compound & method & band gap [eV] \\
\hline
P (black phosphorus, bulk, approximate value) & experiment & 0.3 \\